Values from experiment

Measurements on SiO2 (amorphous, 273 to 1073 K) yield a linear thermal expansion coefficient of 0.546 10⁻⁶/K.
Measurements on MgO (magnesia) yield a linear thermal expansion coefficient of 10.6 10⁻⁶/K.
Measurements on BN (hexagonal, along a) yield a linear thermal expansion coefficient of -2.9 10⁻⁶/K.
Measurements on Pb (sheet and pipe) yield a linear thermal expansion coefficient of 29.3 10⁻⁶/K.
By experiment, one obtains for NaH3(SeO3)2 (P21/c, monoclinic, along principal axis 1 in (010) plane, 213 K) a linear thermal expansion coefficient of -1.3 10⁻⁶/K.
Measurements on SiO2 (amorphous, 273 to 373 K) yield a linear thermal expansion coefficient of 0.51 10⁻⁶/K.
Measurements on Cu yield a linear thermal expansion coefficient of 16.85 10⁻⁶/K.
By experiment, one obtains for SrZrO3 (mean) a linear thermal expansion coefficient of 9.6 10⁻⁶/K.
Measurements on AlPO4 (F-43m, powder, high-cristobalite, above the low-high cristobalite transition) yield a linear thermal expansion coefficient of 1.93 10⁻⁶/K.
By experiment, one obtains for Y2SiO5 (along b, 100 K) a linear thermal expansion coefficient of 2.4 10⁻⁶/K.
By experiment, one obtains for Ca12Mg6Fe2Al2Si24O72 (augite, natural mineral, in (010) plane, 52.2 deg from c, along principal axis III, 298 K) a linear thermal expansion coefficient of 2.57 10⁻⁶/K.
By experiment, one obtains for Ag0.809In0.142Cd0.049 (fcc, 298 to 373 K) a linear thermal expansion coefficient of 21.1 10⁻⁶/K.
Measurements on RbI (150 K) yield a linear thermal expansion coefficient of 36.5 10⁻⁶/K.
By experiment, one obtains for Co0.683Fe0.311Mn0.005 (polycrystal, well-annealed, provisional evaluated values, 293 K) a linear thermal expansion coefficient of 10.7 10⁻⁶/K.
Measurements on ZnO (approximate value, along c, 273 to 673 K) yield a linear thermal expansion coefficient of 5 10⁻⁶/K.
Measurements on Lu2W3O12 (orthorhombic, along a, 473 to 1073 K) yield a linear thermal expansion coefficient of -9.7 10⁻⁶/K.
By experiment, one obtains for Sn (I41/amd, white tin (tetragonal), in the basal plane, 293 K) a linear thermal expansion coefficient of 15.45 10⁻⁶/K.
Measurements on C (Fd-3m, film, diamond, CVD film, 500 K) yield a linear thermal expansion coefficient of 2.7 10⁻⁶/K.
By experiment, one obtains for VOBr (along a, 78 to 300 K) a linear thermal expansion coefficient of 6.7 10⁻⁶/K.
Measurements on Pd (Fm-3m, fcc, 293 K) yield a linear thermal expansion coefficient of 11.76 10⁻⁶/K.
By experiment, one obtains for NbC (Fm-3m, NaCl type, 298 to 773 K) a linear thermal expansion coefficient of 6.52 10⁻⁶/K.
By experiment, one obtains for Zn (273 to 373 K) a linear thermal expansion coefficient of 29.76 10⁻⁶/K.
Measurements on Al(OH)3 (gibbsite, direction midway between +a* and +c, along 45 deg from c in (010)) yield a linear thermal expansion coefficient of -6.39 10⁻⁶/K.
Measurements on LiSrAlF6 (P-31c, Cr3+-doped laser crystal, along c) yield a linear thermal expansion coefficient of -10 10⁻⁶/K.